Measured properties

formula	refractive index (measured)
VOSO4(H2O)6 (stanleyite, orthorhombic)	1.519
Mn (at 756 nm)	2.7
ZnS (at 3e+06 nm, millimetre-wave)	2.89
InAs (film, near-IR)	3.7
C (Fd-3m, diamond, in the infrared)	2.4
Cu (film, at 600 nm, vacuum-deposited thin film)	0.186
SbI3 (at 589 nm, least principal value)	2.36
GaP (polycrystal, at 780 nm, Se- or Te-doped, n~1e18 cm-3, 300 K)	3.2
NH4Ce(SO4)2 (at 589 nm, prepared at 150 C in concentrated H2SO4, least principal value)	1.609
KH2PO4 (at 200 nm, absolute, relative to vacuum, in the basal plane, 297.95 K)	1.6226
MnSe (cubic)	2.697
GaAs (at 1250 nm, 298 K)	3.42